Co (P63/mmc, hcp, 293 K) was studied experimentally, and its Grüneisen parameter equals 2.1.

Ho (hexagonal close-packed) was studied experimentally, and its Grüneisen parameter equals 0.8.

As measured, GaAs (F-43m, zincblende, low-temperature limit, from thermal expansion) is found to have a Grüneisen parameter of 0.32.

Pb was studied experimentally, and its Grüneisen parameter equals 2.63.

As measured, NaI (high-temperature limit) is found to have a Grüneisen parameter of 1.71.

Ag (fcc) was studied experimentally, and its Grüneisen parameter equals 2.65.

Fe2SiO4 (700 K) was studied experimentally, and its Grüneisen parameter equals 1.11.

Fe3Al2Si3O12 (almandine (garnet)) was studied experimentally, and its Grüneisen parameter equals 0.9.

Pt (at normal volume (V/V0 = 1)) was studied experimentally, and its Grüneisen parameter equals 2.63.

Zr (listed as bcc but hcp at room temperature) was studied experimentally, and its Grüneisen parameter equals 0.96.

As measured, Mg2SiO4 (Pnma, forsterite, 500 K) is found to have a Grüneisen parameter of 1.06.

Ni (298 K) was studied experimentally, and its Grüneisen parameter equals 1.9.